As measured, AsS (monoclinic) is found to have a unit cell of a = 9.29 Å, b = 13.53 Å, c = 6.57 Å. As measured, LaF3 (P-3c1, hexagonal) is found to have a unit cell of a = 7.19 Å, c = 7.35 Å. Ti2Be17 (R-3m, α, Nb2Be17 type) was studied experimentally, and its unit cell equals c = 10.84 Å. Fe0.840Ni0.160 (powder, α, 1937 angstrom scale, probably kX units, 288 K) was studied experimentally, and its unit cell equals a = 2.86 Å.